Values from experiment

Measurements on K2PtCl6 (Fm-3m, 298.15 K) yield a heat capacity of 205.4 J/(mol K).
Measurements on GeO2 (298.15 K) yield a heat capacity of 50.16 J/(mol K).